formula & method & refractive index \\
\hline
Ca(PO3)2 (at 589 nm, middle principal value) & experiment & 1.591 \\
Ag3PO4 (at 589 nm, cubic, H2_1 type) & experiment & 1.975 \\
Ba2CaMgAl2F14 (at 589 nm, usovite, least principal value) & experiment & 1.441 \\
CaCO3 (R-3c, at 589 nm, calcite, along extraordinary) & experiment & 1.486 \\
Pb2(UO2)3O2(PO4)2(H2O)5 (P21/m, at 589 nm, dumontite, greatest principal value) & experiment & 1.89 \\
NH4H2PO4 (at 300 nm, along c) & experiment & 1.5137 \\
MnCl2(H2O)2 (C2/m, at 589 nm, middle principal value) & experiment & 1.613 \\
Cu2OSO4 (at 589 nm, greatest principal value) & experiment & 1.88 \\
GaP (film, at 650 nm, evaporated layer) & experiment & 3.29 \\
ZnSe (polycrystal, at 1000 nm) & experiment & 2.485 \\
(NH4)2Ti(SO4)3 (at 589 nm, greatest principal value) & experiment & 1.754 \\
CuCl (at 10600 nm) & experiment & 1.9 \\
CdTe (at 590 nm) & experiment & 2.89 \\
PbCrO4 (at 589 nm, crocoite, single listed index) & experiment & 2.36 \\
SiO2 (C2/c, at 589 nm, coesite, least principal value) & experiment & 1.593 \\
Be2Ca(PO4)2 (at 589 nm, middle principal value) & experiment & 1.601 \\
K2NbF7 (at 589 nm, greatest principal value) & experiment & 1.44 \\
Cs2Ni(SO4)2(H2O)6 (at 589 nm, Tutton's salt, least principal value) & experiment & 1.5087 \\
MnSiF6(H2O)6 (at 656 nm, in the basal plane) & experiment & 1.3552 \\
MgAl2O4 (Fd-3m, at 589 nm, spinel, natural gem crystal) & experiment & 1.715 \\
Na2Ca2Si3O9 (unspecified visible light, least principal value) & experiment & 1.596 \\
AsS (at 671 nm, realgar, lithium line, middle principal value) & experiment & 2.59 \\
KH2PO4 (at 1500 nm, along c, 298 K) & experiment & 1.4558 \\
Ca3SiO5 (at 589 nm, greatest principal value) & experiment & 1.723 \\